- CaCeF6 (hexagonal, X-ray density): density (measured) 5.01 g/cm³
- Ti (initial density of shock-compression sample): density (measured) 4.51 g/cm³
- Mg3Si2O5(OH)4 (chrysotile, asbestos fibre, typical value): density (measured) 2.5 g/cm³
- TlPbAs2SbS6 (jentschite, monoclinic, calculated from X-ray cell): density (measured) 5.24 g/cm³
- LiHSO4 (given as specific gravity): density (measured) 2.123 g/cm³
- As (yellow, 298 K): density (measured) 2.03 g/cm³
- CdS (greenockite): density (measured) 4.8261 g/cm³
- H2SeO4 (printed as specific gravity, 288 K): density (measured) 2.95 g/cm³